Measured properties

| formula | zone-centre TO phonon [cm⁻¹], measured |
|---|---|
| MgO (Fm-3m, rock-salt) | 398 |
| LiF (main mode of two-oscillator fit, 605 K) | 293 |
| ThO2 (Fm-3m, fluorite, IR-active T1u mode) | 279 |
| LiF (main mode of two-oscillator fit, 295 K) | 306 |
| C (diamond, natural diamond) | 1330 |
| LiF (main oscillator of two-oscillator fit, 605 K) | 293 |
| CuI (ZnS structure) | 124 |
| SrF2 (fluorite) | 217 |
| In0.53Ga0.47As (zincblende, GaAs-type mode, 298 K) | 254 |
| LiF (Fm-3m, film, NaCl structure, 90 K) | 316 |
| GaN (F-43m, film, zincblende, low temperature, on GaAs(001), zero-pressure value from fit) | 553 |
| CsI (Pm-3m, CsCl type) | 62 |
| BaO (cubic) | 132 |
| Mg0.51Zn0.49O (film, cubic, higher-frequency, stronger of two TO modes) | 440 |
| AlAs (F-43m, zincblende) | 364 |
| LiCl (film) | 204 |